Reported measurements

When Si (double donor, +/++, interstitial, for V) is measured, the defect level above the valence band is 0.32 eV. Researchers measured GaAs (acceptor, low concentration, for Zn) and found that its defect level above the valence band is 0.031 eV. Researchers measured Ge (substitutional, double acceptor (2-/-), for Be) and found that its defect level above the valence band is 0.06 eV. Researchers measured Si (interstitial carbon, hole emission, for C) and found that its defect level above the valence band is 0.27 eV.